Laboratory data

According to lab measurements, Si ((100) face, n-type Si, with TiSi2) has a Schottky barrier for electrons of 0.58 eV.